Task: give the experimental result for Cu (298 K).
Answer: Young's modulus 116 GPa

Q: What Young's modulus has been measured for Zr?
A: 96 GPa.